Experimental results

Task: give the experimental result for Na12K68Ca41(Al162Si500O1344)(H2O)705 (Im-3m, at 589 nm, paulingite, natural, Riggins, minor Ba).
Answer: refractive index 1.48

Q: What refractive index has been measured for Er0.2Yb1.8SiO5 (film, at 1530 nm)?
A: 1.67.